| formula | band gap [eV], lab-measured |
|---|---|
| InAs (approximate value) | 0.3 |